Reported measurements

formula, source, unit cell
"Pb0.92Ti0.08O1.08 (P4/nmm, powder, α-PbO type)", measured, "a = 3.966 Å, c = 4.977 Å"
"Ga2Te3 (F-43m, sphalerite, 298 K)", measured, a = 5.899 Å
"Zr0.87Y0.13O1.94 (P42/nmc, tetragonal, along a, 298 K)", measured, a = 3.625 Å
CaHPO4(H2O)2 (brushite), measured, "a = 6.36 Å, b = 15.19 Å"
"YbB66 (Fm-3c, YB66 type, boron-rich sample)", measured, a = 23.422 Å
"Ni2Si (θ, hexagonal, phase stable above 981 C)", measured, "a = 3.836 Å, c = 4.948 Å"
"Ca2SiO4 (powder, β, stabilised with 0.25% Cr2O3)", measured, "a = 5.514 Å, b = 6.772 Å, c = 9.33 Å"
Mg5(CO3)4(OH)2(H2O)4, measured, "a = 10.11 Å, b = 8.95 Å, c = 8.38 Å"
"Fe2.18Si0.82O4 (Fd-3m, spinel)", measured, a = 8.251 Å
"BaTiO3 (P4mm, tetragonal, phase stable 263-397 K)", measured, "a = 3.994 Å, c = 4.038 Å"
"Ne (fcc, 4 K)", measured, a = 4.46 Å
CsCeSiS4 (orthorhombic), measured, "a = 17.874 Å, b = 6.741 Å, c = 6.473 Å"
"Tl2Ba2CuO6 (I4/mmm, ceramic, 2021, tetragonal, Cu-rich starting composition, 298 K)", measured, "a = 3.859 Å, c = 23.152 Å"
"Th3Os4Ge13 (Pm-3n, Pr3Rh4Sn13 type)", measured, a = 9.095 Å
"NpSi2 (I41/amd, ThSi2 type)", measured, a = 3.97 Å
"TaSi2 (P6222, C40)", measured, "a = 4.77 Å, c = 6.55 Å"
"Dy2O2SO4 (powder, orthorhombic)", measured, b = 4.026 Å
"Sr10(P0.98Mn0.02O4)6F2 (P63/m, apatite)", measured, "a = 9.731 Å, c = 7.294 Å"
PmPO4, measured, "a = 6.72 Å, b = 6.89 Å, c = 6.37 Å"
"TaSe2 (P63/mmc, 4H(b))", measured, "a = 3.46 Å, c = 25.18 Å"
NaTiS2, measured, c = 20.58 Å
"Sm (R-3m, rhombohedral)", measured, "a = 3.629 Å, c = 26.2 Å"
"SnBi6Te10 (trigonal, along a)", measured, a = 4.383 Å
La1.85Sr0.15Cu0.995Zn0.005O4 (powder), measured, "a = 3.798 Å, c = 13.223 Å"
"Gd (Im-3m, β, bcc, high-temperature phase, stable above 1535 K)", measured, a = 4.05 Å
"Nb0.778Sn0.222 (Pm-3n, powder, A15, annealed at 700 C and quenched)", measured, a = 5.283 Å
"Ti (Im-3m, bcc, high-temperature allotrope)", measured, a = 3.31 Å
NH4GaF4 (TlAlF4-related), measured, "a = 3.71 Å, c = 6.39 Å"
"SmFe3.3Al8.7 (I4/mmm, ThMn12 type)", measured, "a = 8.81 Å, c = 5.05 Å"
"La0.2Ca0.8Co0.2Fe0.8O3 (Pm-3m, ceramic, cubic perovskite, oxygen-deficient, O content 3-delta)", measured, a = 3.78 Å
Na3Sb (Na3As type), measured, "a = 5.366 Å, c = 9.515 Å"
"LiMnAlO4 (Fd-3m, spinel)", measured, a = 8.12 Å